formula, source, bond length [Å]
"LiFePO4 (Pnma, olivine, shortest of three distinct P-O distances, for P-O)", experimental, 1.524